Reported measurements

Researchers measured Fe (α (bcc), residual α-Fe in deuterium-loaded sample, for Fe, 4.2 K) and found that its hyperfine field is 33.7 T.
Researchers measured Fe0.5Cu0.5 (fcc, average over distribution, nanocrystalline metastable alloy, for Fe, 78 K) and found that its hyperfine field is 28.88 T.
Researchers measured BaFe10.5Mn1.5O19 (powder, hexaferrite, 4f2 site, for Fe, 300 K) and found that its hyperfine field is 50.4 T.
Researchers measured FeOOH (lepidocrocite, first of two listed sextets, for Fe, 4.2 K) and found that its hyperfine field is 45.7 T.
Researchers measured GeV4S8 (highest-field of three V sites, for V, 1.4 K) and found that its hyperfine field is 5.9 T.
Researchers measured Pr2Ba4Cu7O14.5 (powder, one of two inequivalent planar Cu sites, field 75 deg from EFG axis, for Cu, 1.7 K) and found that its hyperfine field is 7.1 T.
Researchers measured Fe2O3 (R-3c, powder, α, hematite, for Fe, 298 K) and found that its hyperfine field is 50.8 T.
Researchers measured CoGa1.7Fe0.3O4 (Fd-3m, spinel, tetrahedral A site, mean value, zero applied field, low temperature, for Fe) and found that its hyperfine field is 46.8 T.